Values from experiment

Measurements on Cd3As2 (298 K) yield a formation enthalpy of -9.1 kcal/mol.

Measurements on MgCrO4 (298 K) yield a formation enthalpy of -321.1 kcal/mol.

Measurements on FeSO4(H2O)7 yield a formation enthalpy of -719 kcal/mol.

By experiment, one obtains for HoI3 (298 K) a formation enthalpy of -141.7 kcal/mol.

By experiment, one obtains for HfB2.003 (298 K) a formation enthalpy of -78.6 kcal/mol.

Measurements on Pr2(SO4)3(H2O)8 (298 K) yield a formation enthalpy of -1536 kcal/mol.

By experiment, one obtains for NiTe (P63/mmc, NiAs type, 298 K) a formation enthalpy of -8.52 kcal/mol.

Measurements on Na2B4O7(H2O)10 (291 K) yield a formation enthalpy of -1453.1 kcal/mol.